Reported measurements

- ZnO (bulk): elastic constant C33 (measured) 210.6 GPa
- CdS (hexagonal (6mm)): elastic constant C33 (measured) 93.9 GPa
- NH4H2PO4 (tetragonal, constant electric field (E = 0)): elastic constant C33 (measured) 33.8 GPa
- NH4H2PO4 (tetragonal, 298 K): elastic constant C33 (measured) 33.7 GPa
- LiNbO3 (R3c): elastic constant C33 (measured) 245 GPa
- NaAlSi3O8 (low albite, x2 parallel to b, x1 perpendicular to b and c): elastic constant C33 (measured) 179.5 GPa
- Ba2NaNb5O15 (orthorhombic, constant electric field): elastic constant C33 (measured) 135 GPa
- Mg (P63/mmc, hcp, 298 K): elastic constant C33 (measured) 58.1 GPa
- CaCO3 (R-3c, calcite): elastic constant C33 (measured) 84 GPa
- CaSO4(H2O)2: elastic constant C33 (measured) 72.6 GPa
- MnF2 (P42/mnm, rutile): elastic constant C33 (measured) 162.8 GPa
- Ag3AsS3 (R3c, proustite, 298 K): elastic constant C33 (measured) 39.8 GPa